Values from experiment

By experiment, one obtains for Na0.071Ca0.926K0.003Al1.926Si2.074O8 (at 589 nm, anorthite, natural, middle principal value) a refractive index of 1.6.

By experiment, one obtains for Hg2OCl2 (at 589 nm, middle principal value) a refractive index of 2.2.

By experiment, one obtains for TeO2 (at 671 nm, rhombic (tellurite), Li line, middle principal value) a refractive index of 2.2.

By experiment, one obtains for Mg2CaCl6(H2O)12 (at 589 nm, tachydrite, in the basal plane) a refractive index of 1.5.

By experiment, one obtains for BaMnF4 (Cmc21, at 589.3 nm, least principal value) a refractive index of 1.5.

Measurements on K3Cu3AlO2(SO4)4 (at 589 nm, middle principal value) yield a refractive index of 1.5.

Measurements on SiO (film) yield a refractive index of 2.

Measurements on Sb2S3 (film, mean over transparent range 0.6-15 um) yield a refractive index of 2.5.

By experiment, one obtains for Al2O3 (sapphire, lightly Ti-doped (Ti:sapphire)) a refractive index of 1.8.

Measurements on C (amorphous, film, at 632 nm, diamond-like carbon, laser-ablated from graphite, 308 nm, 1.25e8 W/cm2) yield a refractive index of 2.4.

Measurements on BaTiO3 (at 532.1 nm, along c) yield a refractive index of 2.4.

By experiment, one obtains for AlAs (at 1550 nm) a refractive index of 2.9.

By experiment, one obtains for MgO (at 1014 nm, cubic) a refractive index of 1.7.

By experiment, one obtains for Ge (at 15000 nm) a refractive index of 4.

By experiment, one obtains for VOSO4 (at 589 nm, greatest principal value) a refractive index of 1.8.

By experiment, one obtains for FeO (at 550 nm) a refractive index of 2.4.